BiFeWO6 exhibits a gap of approximately 2.35 eV.

What is the gap of Sc3FeC4? It has none, as it is a metal.